Experimental results

In the laboratory, ZnSe (F-43m, zincblende, donor, Se site, 1s ground state, for Cl) shows a defect level below the conduction band of 26.9 meV. According to lab measurements, Ge (donor, for As) has a defect level below the conduction band of 14.2 meV. In the laboratory, SiC (F-43m, film, β, donor, isolated nitrogen, for N) shows a defect level below the conduction band of 54 meV. In the laboratory, CdS (donor, Cd site, for Ga) shows a defect level below the conduction band of 33 meV. In the laboratory, SiC (6H, donor, cubic sites, two levels unresolved, for N) shows a defect level below the conduction band of 125 meV. According to lab measurements, Si (double donor, neutral isolated substitutional (B-center), 0/+, for S) has a defect level below the conduction band of 318.3 meV. In the laboratory, ZnO (donor, for In) shows a defect level below the conduction band of 63.2 meV. In the laboratory, SiC (F-43m, 3C, donor, C site, for N) shows a defect level below the conduction band of 55 meV. According to lab measurements, ZnO (donor, approximate, for H) has a defect level below the conduction band of 50 meV. In the laboratory, Si (donor, ground 1s(A1) state, for Sb) shows a defect level below the conduction band of 42.7 meV. In the laboratory, Si (double donor, singly ionised state D+ (+/++), substitutional, for Te) shows a defect level below the conduction band of 411 meV. According to lab measurements, ZnSe (donor, cation site, for Al) has a defect level below the conduction band of 26 meV. According to lab measurements, Si (donor, ground state 1s(A1), for Sb) has a defect level below the conduction band of 42.74 meV. According to lab measurements, CuInSe2 (donor, from donor-acceptor pair line, for In on Cu antisite) has a defect level below the conduction band of 25 meV. In the laboratory, CdS (donor, S site, for Br) shows a defect level below the conduction band of 32.5 meV. In the laboratory, SiC (4H, donor, hexagonal site, for N) shows a defect level below the conduction band of 61 meV. According to lab measurements, GaN (film, donor, ion-implanted and annealed, about 25% compensation assumed, for Te) has a defect level below the conduction band of 50 meV. In the laboratory, GaP (donor, Ga site, for Sn) shows a defect level below the conduction band of 65.5 meV. According to lab measurements, SiC (R3m, 15R, donor, donor density 3e16 cm-3, for N, 60 to 1000 K) has a defect level below the conduction band of 52 meV. In the laboratory, Si (double donor, first level, annealed 7.5 h, 1e15 cm-3 thermal donors, for oxygen thermal donor) shows a defect level below the conduction band of 55 meV. In the laboratory, Si (donor, for Li) shows a defect level below the conduction band of 32.81 meV. According to lab measurements, GaAs (charge transition -/0, n-type, vacancy isolated or complexed, for As vacancy) has a defect level below the conduction band of 30 meV. According to lab measurements, Si (double donor, singly ionized state (+/2+), ground state, for oxygen thermal donor TDD6) has a defect level below the conduction band of 128.3 meV. In the laboratory, C (Fd-3m, film, diamond, donor, phosphorus-related, for P) shows a defect level below the conduction band of 630 meV.